Measured properties

Hf3N4 (cubic (c-Hf3N4)) | lab-measured | density 13 g/cm³
SiO2 (β-quartz, low-temperature form, stable below 573 C) | lab-measured | density 2.6 g/cm³
Al6Si2O13 (Pbam, mullite) | lab-measured | density 3.2 g/cm³
Ba7.72Ga13.96Si32.32 (Pm-3n, polycrystal, type-I clathrate, spark plasma sintered sample, 298 K) | lab-measured | density 4.2 g/cm³
NaI | lab-measured | density 3.7 g/cm³
Cu2MgSnSe4 (tetragonal, X-ray density) | lab-measured | density 5.2 g/cm³
CeFeO3 (perovskite, from unit-cell volume) | lab-measured | density 6.8 g/cm³
La0.18Y1.82O3 (ceramic, cubic) | lab-measured | density 5.1 g/cm³